Experimental results

## BaTiO3 (ceramic, poled)
Measured results
piezoelectric coefficient d33: 160 pC/N

## ((K0.5Na0.5)(Nb0.96Sb0.04)O3)0.96(Zn0.025(Bi0.5K0.5)0.975ZrO3)0.04 (ceramic, perovskite, R-T coexistence, 298 K)
Measured results
piezoelectric coefficient d33: 442 pC/N

## K0.44Na0.52Li0.04Nb0.86Ta0.10Sb0.04O3 (ceramic, tetragonal, untextured)
Measured results
piezoelectric coefficient d33: 300 pC/N

## (Pb0.94Sr0.06)(Ti0.47Zr0.53)O3 (ceramic, poled)
Measured results
piezoelectric coefficient d33: 289 pC/N

## Bi3.2473Nd0.7494Ti2.99V0.01O12 (ceramic, ordinarily fired, poled)
Measured results
piezoelectric coefficient d33: 19.5 pC/N

## BaTiO3 (ceramic, tetragonal, poled ceramic)
Measured results
piezoelectric coefficient d33: 190 pC/N

## Sr0.105K0.425Bi0.455TiO3 (ceramic, perovskite, 298 K)
Measured results
piezoelectric coefficient d33: 120 pC/N

## Na0.5K0.5Nb0.995Mn0.005O3 (flux grown)
Measured results
piezoelectric coefficient d33: 161 pC/N

## BaTiO3 (ceramic, two-step sintered, over 98% dense)
Measured results
piezoelectric coefficient d33: 460 pC/N

## K0.5Na0.5NbO3 (ceramic, spark plasma sintered, about 99% dense)
Measured results
piezoelectric coefficient d33: 148 pC/N

## (K0.45Na0.55Nb0.96Sb0.04O3)0.965(Bi0.5Na0.5HfO3)0.035 (ceramic, R-T phase coexistence, 298 K)
Measured results
piezoelectric coefficient d33: 419 pC/N

## Pb(Zn0.3333Nb0.6667)O3 (rhombohedral perovskite, poled along measurement direction, along [001])
Measured results
piezoelectric coefficient d33: 1100 pC/N

## PbMg0.2233Nb0.4467Ti0.33O3 (poled along [001], along [001])
Measured results
piezoelectric coefficient d33: 2820 pC/N

## (K0.5Na0.5NbO3)0.94(BaZr0.05Ti0.95O3)0.06
Measured results
piezoelectric coefficient d33: 234 pC/N

## K0.475Na0.475Li0.05Nb0.95Ta0.05O3 (ceramic, perovskite, 298 K)
Measured results
piezoelectric coefficient d33: 200 pC/N

## Pb(Zn0.3333Nb0.6667)0.91Ti0.09O3 (perovskite, poled along [001], morphotropic phase boundary composition, along [001], 298 K)
Measured results
piezoelectric coefficient d33: 1500 pC/N